| composition | cohesive energy [kJ/mol], measured |
|---|---|
| Co (atomisation enthalpy at 298 K, from standard state, 298 K) | 428 |
| S (atomisation enthalpy at 298 K, from standard state, 298 K) | 277 |
| Cu (fcc, sublimation enthalpy) | 337 |
| Ru (atomisation enthalpy at 298.15 K, 298 K) | 643 |
| Hg (rhombohedral, sublimation enthalpy) | 62 |
| Mo (enthalpy of atomisation at 298 K, not 0 K, 298 K) | 659 |
| Na (enthalpy of formation of gaseous atoms at 298 K, 298 K) | 109 |
| Ni (sublimation energy at 298 K, 298 K) | 430 |
| Au (enthalpy of atomisation at 298 K, 298.15 K) | 366 |
| Po (standard atomisation enthalpy) | 146 |
| K (standard enthalpy of atomisation at 298.15 K, 298 K) | 89 |
| Zr (atomisation enthalpy at 298.15 K, 298.15 K) | 609 |
| Ni (enthalpy of formation of monatomic gas at 298 K, 298 K) | 429 |
| Zn (atomization enthalpy at 25 C, 298 K) | 130 |
| Pb (enthalpy of atomization at 298 K, 298 K) | 195 |
| K (enthalpy of atomisation at 298 K, from standard state, 298 K) | 90 |